Laboratory data

Bi0.68Pb0.32Fe0.54Zn0.07Ti0.39O3 (ceramic, perovskite, fine-grained, poled, along poling direction) by measurement -> piezoelectric coefficient d33 30 pC/N
Na0.5Bi4.5Ti4O15 (ceramic, poled ceramic) by measurement -> piezoelectric coefficient d33 10 pC/N
Sr2Bi4Ti5O18 (ceramic) by measurement -> piezoelectric coefficient d33 26 pC/N
K0.5Na0.5Nb0.85Ta0.15O3 (ceramic, perovskite, textured, F001 99%) by measurement -> piezoelectric coefficient d33 184 pC/N
ZnS (hexagonal 6mm) by measurement -> piezoelectric coefficient d33 3.23 pC/N
Ba0.92Ca0.08TiO3 (ceramic, poled, 298 K) by measurement -> piezoelectric coefficient d33 140 pC/N
LiNbO3 (rhombohedral) by measurement -> piezoelectric coefficient d33 6 pC/N
Pb0.95La0.05(Zr0.55Ti0.45)0.9875O3 by measurement -> piezoelectric coefficient d33 578 pC/N
Bi0.7K0.3Fe0.4Ti0.6O3 (dynamic d33 from strain, approximate) by measurement -> piezoelectric coefficient d33 250 pC/N
PbNb2O6 (ceramic, poled ceramic) by measurement -> piezoelectric coefficient d33 80 pC/N
PbZr0.65Ti0.35O3 (film, effective, substrate-clamped 2 um film, converse effect, unipolar strain-field slope, nominal composition, 298 K) by measurement -> piezoelectric coefficient d33 87.2 pC/N
PbZn0.3067Nb0.6133Ti0.08O3 (along [111], 298 K) by measurement -> piezoelectric coefficient d33 82 pC/N